Experimental results

compound	unit cell (measured)
Ni3Sn2S2 (rhombohedral)	a = 5.459 Å
Mg9Si4O16F2 (clinohumite, 298 K)	a = 13.68 Å, b = 4.75 Å, c = 10.27 Å